Reported measurements

compound	cohesive energy (experimental) [kJ/mol]
Pr (enthalpy of atomization at room temperature, 298 K)	356
Ge (atomization enthalpy at 298 K, 298 K)	377
Cd (P63/mmc, hcp, atomisation energy)	112
Zn (enthalpy of atomisation)	130
Gd (enthalpy of atomization at room temperature, 298 K)	398
K (extrapolated to the melting point)	90
LiH (298 K)	468
BaO	984